Values from experiment

SiS2 (also sublimes) by measurement -> melting point 1090 °C
Cu2SnS3 (ZnS type) by measurement -> melting point 855 °C
ReCl5 (MoCl5 type) by measurement -> melting point 261 °C
LaTl3 by measurement -> melting point 1100 °C
K3VCl6 by measurement -> melting point 743 °C
SeOCl2 by measurement -> melting point 8.6 °C
CaClF (incongruent) by measurement -> melting point 755 °C
In4Cl7 by measurement -> melting point 260 °C